Task: give the experimental result for Yb (Fm-3m, fcc, 298 K).
Answer: resistivity 26 μΩ cm

Q: What resistivity has been measured for Ni (293 K)?
A: 6.8 μΩ cm.

Q: What resistivity has been measured for TiN0.83 (300 K)?
A: 78 μΩ cm.

Q: What resistivity has been measured for Cr5Si3 (298 K)?
A: 114 μΩ cm.

Task: give the experimental result for Ir (Fm-3m, fcc, 300 K).
Answer: resistivity 5.1 μΩ cm

Task: give the experimental result for Tm (P63/mmc, hcp, 298 K).
Answer: resistivity 74 μΩ cm

Task: give the experimental result for Al (conductivity, 298 K).
Answer: resistivity 2.6 μΩ cm

Q: What resistivity has been measured for Ag0.96Pd0.04 (electrical conductivity)?
A: 3.3 μΩ cm.

Task: give the experimental result for Ag (electrical conductivity, DC, 298 K).
Answer: resistivity 1.6 μΩ cm

Q: What resistivity has been measured for Ce (Fm-3m, fcc, 298 K)?
A: 77 μΩ cm.

Q: What resistivity has been measured for Pb (conductivity, wire, 291 K)?
A: 21 μΩ cm.

Task: give the experimental result for Ba (polycrystal, 293 K).
Answer: resistivity 36 μΩ cm

Q: What resistivity has been measured for Sn (90 K)?
A: 3.4 μΩ cm.

Q: What resistivity has been measured for Pb (electrical conductivity, 473 K)?
A: 36 μΩ cm.

Q: What resistivity has been measured for TiC (ceramic, sintered, 98% TiC, 3-10% porosity, 293 K)?
A: 100 μΩ cm.

Task: give the experimental result for Cu0.7059Zn0.2941 (350 K).
Answer: resistivity 6.7 μΩ cm

Q: What resistivity has been measured for Ni (at 0.90 of melting temperature)?
A: 58 μΩ cm.

Q: What resistivity has been measured for Al (ideal resistivity, 77 K)?
A: 0.22 μΩ cm.

Q: What resistivity has been measured for Ca (293 K)?
A: 3.7 μΩ cm.

Task: give the experimental result for Pd0.503Ag0.497.
Answer: resistivity 30 μΩ cm

Task: give the experimental result for Lu (ideal, residual resistivity subtracted, 150 K).
Answer: resistivity 26 μΩ cm

Q: What resistivity has been measured for Pt (electrical conductivity, 300 K)?
A: 9.8 μΩ cm.

Q: What resistivity has been measured for Ni0.78Cr0.22 (composition converted from weight percent)?
A: 112 μΩ cm.

Task: give the experimental result for Cu0.951Zn0.049 (95 wt% Cu, 100 K).
Answer: resistivity 1.5 μΩ cm